Laboratory data

Measurements on ZrB (fcc) yield a unit cell of a = 4.659 Å.
By experiment, one obtains for LaAuO3 (orthorhombic) a unit cell of a = 4.033 Å, b = 13.073 Å, c = 5.695 Å.
Measurements on Fe4N (Pm-3m) yield a unit cell of a = 3.797 Å.
By experiment, one obtains for Tl2Ba2CuO6 (Tl-2201, self-flux grown, nominal oxygen content) a unit cell of c = 23.24 Å.
Measurements on Mg7Gd (β' (cbco), precipitate in Mg alloy matrix) yield a unit cell of a = 6.4 Å, c = 5.2 Å.
Measurements on Fe3Th7 (P63mc, D10_2) yield a unit cell of a = 9.823 Å, c = 6.211 Å.
By experiment, one obtains for NpO2F2 (hexagonal) a unit cell of a = 4.17 Å, c = 15.77 Å.
By experiment, one obtains for NH4Cr(SO4)2(H2O)12 (cubic alum, 298 K) a unit cell of a = 12.274 Å.